[measured] SiC (P63mc, 1e+16 carriers per cm³, 6H, donor density 1e16 cm-3, in the basal plane): electron mobility = 400 cm²/(V s)
[measured] InAs (impurity concentration 1e17 per cm3): electron mobility = 15000 cm²/(V s)
[measured] C (Fd-3m, film, diamond, P-doped, 5e17 cm-3 phosphorus, Hall, 298 K): electron mobility = 410 cm²/(V s)
[measured] GaAs (doping 1e16 cm-3, 300 K): electron mobility = 5000 cm²/(V s)
[measured] GaAs (film, 9.5e+14 carriers per cm³, n-type epitaxial layer, 3 kG, carrier density at 300 K, Hall, 77 K): electron mobility = 60000 cm²/(V s)
[measured] InSb (F-43m, zincblende, Hall, 300 K): electron mobility = 65000 cm²/(V s)
[measured] Ga2O3 (C2/m, 3.9e+16 carriers per cm³, β, unintentionally doped, n-type, Hall): electron mobility = 103 cm²/(V s)
[measured] In2O3 (amorphous, film, undoped, approximate, deposited at room temperature without irradiation, Hall, 298 K): electron mobility = 32 cm²/(V s)
[measured] InSb (film, 2e+16 carriers per cm³, 8 um film on Si): electron mobility = 55000 cm²/(V s)
[measured] CdIn2S4 (1.2e+14 carriers per cm³, grown with S excess, Hall, 125 K): electron mobility = 20 cm²/(V s)
[measured] GaAs (film, n-type, S-doped epitaxial layer, 77 K): electron mobility = 50000 cm²/(V s)
[measured] GaN (4e+16 carriers per cm³, undoped, n-type, 300 K): electron mobility = 600 cm²/(V s)
[measured] Ga2O3 (C2/m, β, unintentionally doped n-type, 1e16-1e17 cm-3 carriers, approximate, 298 K): electron mobility = 130 cm²/(V s)
[measured] SiC (P63mc, 1e+16 carriers per cm³, 6H, n-type): electron mobility = 300 cm²/(V s)
[measured] Al2O3 (100 to 350 K): electron mobility = 3 cm²/(V s)
[measured] LiNbO3: electron mobility = 0.1 cm²/(V s)
[measured] MnO2 (4.9e+19 carriers per cm³, β, n-type, pyrolytic from manganese nitrate at 250 °C, Hall): electron mobility = 1.2 cm²/(V s)
[measured] GaAs (2e+14 carriers per cm³, n-type, liquid phase grown, 77 K): electron mobility = 52000 cm²/(V s)
[measured] ZnGa2O4 (Fd-3m, 1.2e+19 carriers per cm³, spinel, maximum experimental value, 298 K): electron mobility = 107 cm²/(V s)
[measured] Fe2WO6 (n-type, drift, 400 K): electron mobility = 4.7 cm²/(V s)
[measured] In2O3 (1.3e+19 carriers per cm³, as-grown from gas phase, Hall, 298 K): electron mobility = 66 cm²/(V s)
[measured] ZnO (film, 1.3e+21 carriers per cm³, Al-doped (2 wt% Al2O3 target), RF sputtered on (11-20) sapphire, 1.2 nm/min): electron mobility = 34 cm²/(V s)
[measured] GaAs (film, relatively impure MOCVD epitaxial layer, at liquid nitrogen temperature, 77 K): electron mobility = 50000 cm²/(V s)
[measured] GaAs (film, 3e+17 carriers per cm³, undoped n-type, plasma-assisted epitaxy, Hall): electron mobility = 3500 cm²/(V s)